## KMgY(PO4)2 (I41/amd, powder, xenotime-type)
Experimental results
unit cell: a = 6.89 Å, c = 6.03 Å

## Y3Ga5O12 (Ia-3d, garnet)
Experimental results
unit cell: a = 12.29 Å